When Zr0.9Y0.2O2.1 (cubic, ZrO2-10 mol% Y2O3) is measured, the Abbe number is 30.

When ZnSe (infrared Abbe number for 8-12 um) is measured, the Abbe number is 58.

Researchers measured C (Fd-3m, diamond, d line) and found that its Abbe number is 55.3.

When SiO2 (quartz, least principal value) is measured, the Abbe number is 71.3.

Researchers measured KCl and found that its Abbe number is 43.9.

When SiO2 (amorphous, Type V, dry synthetic) is measured, the Abbe number is 67.7.

When ZnS (ceramic, far-infrared band, not visible) is measured, the Abbe number is 23.

When TiO2 (P42/mnm, rutile, in the basal plane) is measured, the Abbe number is 9.5.

When KBr is measured, the Abbe number is 33.6.

Researchers measured Sb2O3 (amorphous, reference line uncertain) and found that its Abbe number is 22.

Researchers measured KBr (293 K) and found that its Abbe number is 33.4.

Researchers measured NaCl (natural crystal, 293 K) and found that its Abbe number is 42.8.

When NaCl (halite) is measured, the Abbe number is 42.8.

Researchers measured C (Fd-3m, diamond) and found that its Abbe number is 54.5.

Researchers measured CaCO3 (R-3c, calcite, least principal value) and found that its Abbe number is 76.7.

Researchers measured KH2PO4 (in the basal plane) and found that its Abbe number is 57.